ZrC0.97 (for Zr, 2500 to 3100 K) by measurement -> activation energy of diffusion 172 kcal/mol
Li (low-temperature term of two-exponential fit, for Li) by measurement -> activation energy of diffusion 12 kcal/mol
NbC (for C, 1973 to 2473 K) by measurement -> activation energy of diffusion 88.2 kcal/mol
Cu0.736Zn0.264 (for Cu, 1073 to 1173 K) by measurement -> activation energy of diffusion 44.5 kcal/mol